Values from experiment

## Fe1.67Ge (partially filled B8_2 type, Fe_II site, for Fe, 0 K)
Experimental results
ordered moment: 1.9 μB